{"formula": "Cu (Fm-3m, fcc, from specific heat between θ/2 and θ, calorimetric)", "source": "experimental", "Debye temperature [K]": 310}
{"formula": "CsI", "source": "experimental", "Debye temperature [K]": 124}